Experimental results

composition & method & electron mobility [cm²/(V s)] \\
\hline
GaAs (film, 2.6e+13 carriers per cm³, LPE layer, 33 um thick, Hall, 300 K) & experiment & 7780 \\
HgGa2Se4 & experiment & 600 \\
Ga2O3 (film, β, approximate, Si-doped n-type, LPCVD homoepitaxial on (010) substrate) & experiment & 120 \\
InAs (film, highest value among films grown by three-temperature method, carriers 1e17 to 2e18 cm-3, Hall, 300 K) & experiment & 8000 \\
ZnO (film, 1.1e+21 carriers per cm³, Ga-doped (4 wt% Ga2O3), polycrystalline, 200 nm thick, Hall) & experiment & 25 \\
TiO2 (I41/amd, anatase, Hall, 298 K) & experiment & 4 \\
InP (film, 3e+13 carriers per cm³, Hall, 77 K) & experiment & 150000 \\
GaAs (n-type, ND 2.04e14, NA 4.07e13 cm-3, Hall, 77 K) & experiment & 153000 \\
GaAs (n-type, ND 2.06e15, NA 6.78e14 cm-3, Hall, 77 K) & experiment & 46300 \\
In2O3 (film, 4.5e+20 carriers per cm³, oxygen-deficient, deposited at 150 °C on PET, 250 nm thick, Hall) & experiment & 35 \\
Ge (n-type, Bi-doped, net impurity 7.5e14 cm-3, Hall, 4.8 K) & experiment & 500000 \\
Si (lightly doped, 298 K) & experiment & 1420 \\
SnO2 (8.5e+15 carriers per cm³, undoped, CVT-grown, Hall, 298 K) & experiment & 260 \\
GaN (bulk) & experiment & 900 \\
Ga2O3 (5.1e+18 carriers per cm³, β, optical mobility from plasma broadening, taking m*=0.28; n-type, Sn-doped, along b) & experiment & 48 \\
ZnSe (cyclotron mobility at 7 T, photoexcited electrons, high-purity as-grown crystal, 4.2 K) & experiment & 230000 \\
GaAs (F-43m, zincblende, typical moderately doped material, 300 K) & experiment & 8500 \\
InN (film, 2e+20 carriers per cm³, n-type, ECR-assisted MOMBE, Hall) & experiment & 100 \\
SiC (P63mc, 6H, 300 K) & experiment & 330 \\
GaAs (semi-insulating, O-doped, Hall, 296 K) & experiment & 4200 \\
CdTe (intrinsic, low impurity concentration, 300 K) & experiment & 1050 \\
BaSnO3 (undoped, oxygen-deficient, highest value, Hall, 100 to 200 K) & experiment & 160 \\
Ge (intrinsic material, 300 K) & experiment & 3900 \\
C (monolayer, graphene, epitaxial on 4H-SiC(0001) with buffer layer, n-type, 1e13 cm-2 sheet density, in the basal plane, Hall, 298 K) & experiment & 900 \\